As measured, V3O7 is found to have a Néel temperature of 5 K.

ErH2 (Fm-3m, fluorite type) was studied experimentally, and its Néel temperature equals 2.3 K.

As measured, NH4MnF3 (canted antiferromagnet) is found to have a Néel temperature of 75.1 K.

As measured, BiCr0.4Ga0.6O3 (R3c) is found to have a Néel temperature of 18 K.